Laboratory data

- Si3N4 (ceramic, 97% dense, 293 to 773 K): linear thermal expansion coefficient (experimental) 2.4 10⁻⁶/K
- AlPO4 (berlinite, first-order coefficient, along c): linear thermal expansion coefficient (experimental) 9.7 10⁻⁶/K
- Ga (α, along b): linear thermal expansion coefficient (experimental) 31.5 10⁻⁶/K
- BeO: linear thermal expansion coefficient (experimental) 4.1 10⁻⁶/K
- Si3N4 (ceramic, β): linear thermal expansion coefficient (experimental) 2.8 10⁻⁶/K
- CeS1.33 (293 to 1273 K): linear thermal expansion coefficient (experimental) 12.3 10⁻⁶/K
- Zr (along c, 1100 K): linear thermal expansion coefficient (experimental) 14.87 10⁻⁶/K
- SrMo0.9Cr0.1O3 (perovskite, oxygen-deficient, in 5% H2-N2, 673 to 1123 K): linear thermal expansion coefficient (experimental) 12.8 10⁻⁶/K
- C (Fd-3m, film, diamond, CVD diamond, 773 K): linear thermal expansion coefficient (experimental) 3.84 10⁻⁶/K
- Fe0.8786Si0.1214 (6.5 wt% Si silicon steel, 423 K): linear thermal expansion coefficient (experimental) 11.6 10⁻⁶/K
- GaN (P63mc, wurtzite, in the basal plane, 700 K): linear thermal expansion coefficient (experimental) 4.91 10⁻⁶/K
- Cu (nominal value, reference material for 300-873 K): linear thermal expansion coefficient (experimental) 18 10⁻⁶/K